Reported measurements

composition & method & density [g/cm³] \\
\hline
Fe3(PO4)2(H2O)8 (C2/m, vivianite, measured specific gravity) & experiment & 2.7 \\
Sb2S3 (specific gravity relative to water) & experiment & 4.8 \\
Xe (Fm-3m, ccp, 58 K) & experiment & 3.7 \\
Al2O3 (ceramic, hot isostatically pressed and sintered) & experiment & 3.9 \\
SrSO4 (specific gravity 60/60 F, 289 K) & experiment & 4 \\
Nd3Ga5O12 (Ia-3d, garnet) & experiment & 6.6 \\
Sb (given as specific gravity) & experiment & 6.7 \\
Fe0.943O (cubic, 298 K) & experiment & 5.7 \\